Values from experiment

[measured] Si3N4 (manufacturer's data): static permittivity = 9.2
[measured] Pb5Ge3O11 (Czochralski-grown, along c, 298 K): static permittivity = 41
[measured] Ba8Ta6Ni0.25Zn0.75O24 (ceramic, microwave frequency): static permittivity = 28
[measured] SiO2 (α-quartz): static permittivity = 4.6
[measured] Al2O3 (film, spin-coated from solution): static permittivity = 6.9
[measured] CoNb2O6 (ceramic, microwave frequency): static permittivity = 20
[measured] CaSnO3 (ceramic, perovskite): static permittivity = 14
[measured] SrTiO3 (ceramic, low-temperature maximum, at 10 kHz, stoichiometric Sr/Ti = 1): static permittivity = 6300
[measured] LaSrGaO4 (tetragonal, along c): static permittivity = 25
[measured] SnO2 (cassiterite, natural mineral grains): static permittivity = 13
[measured] MgAl2O4 (Fd-3m, ceramic, spinel, plasma-sprayed free-standing coating, at 10 kHz): static permittivity = 8.6
[measured] Al2O3 (ceramic, corundum, at microwave frequency): static permittivity = 10
[measured] CsBr: static permittivity = 6.7
[measured] Al2O3 (amorphous, film, RF magnetron sputtered): static permittivity = 10
[measured] AlN (P63mc, wurtzite, along c): static permittivity = 9.5
[measured] NH4Cl (solid, at 700 kHz, 298 K): static permittivity = 6.9